{"formula": "NbF5", "source": "experimental", "melting point [°C]": 79}
{"formula": "HCN (triple point)", "source": "experimental", "melting point [°C]": -13}
{"formula": "BaCl2", "source": "experimental", "melting point [°C]": 955}
{"formula": "YbPb3 (Pm-3m, AuCu3 type)", "source": "experimental", "melting point [°C]": 740}
{"formula": "TiB2 (hexagonal)", "source": "experimental", "melting point [°C]": 3230}
{"formula": "HCl (solid)", "source": "experimental", "melting point [°C]": -115}
{"formula": "Sm3S4", "source": "experimental", "melting point [°C]": 1800}
{"formula": "Sb2Se3 (Pnma, orthorhombic)", "source": "experimental", "melting point [°C]": 618}
{"formula": "PdCl2 (orthorhombic)", "source": "experimental", "melting point [°C]": 680}
{"formula": "ZnTl18Te10 (congruent)", "source": "experimental", "melting point [°C]": 440}
{"formula": "Pa", "source": "experimental", "melting point [°C]": 1560}
{"formula": "VCl2 (approximate)", "source": "experimental", "melting point [°C]": 1350}
{"formula": "Ge2H6 (approximate)", "source": "experimental", "melting point [°C]": -109}
{"formula": "CuO", "source": "experimental", "melting point [°C]": 1340}
{"formula": "V3B2 (P4/mbm, U3Si2 type)", "source": "experimental", "melting point [°C]": 2070}
{"formula": "SO2", "source": "experimental", "melting point [°C]": -73}
{"formula": "Al6Si2O13 (mullite, approximate)", "source": "experimental", "melting point [°C]": 1850}
{"formula": "ReCl6", "source": "experimental", "melting point [°C]": 22}
{"formula": "NaAlSi3O8 (soda feldspar, triclinic)", "source": "experimental", "melting point [°C]": 1100}
{"formula": "PbSO4 (anglesite)", "source": "experimental", "melting point [°C]": 1170}
{"formula": "(SiH3)2O", "source": "experimental", "melting point [°C]": -144}
{"formula": "Cr5B3 (Cr5B3 type)", "source": "experimental", "melting point [°C]": 1900}
{"formula": "Be3Al2Si6O18 (P6/mcc, beryl)", "source": "experimental", "melting point [°C]": 1410}
{"formula": "Gd2O3", "source": "experimental", "melting point [°C]": 2450}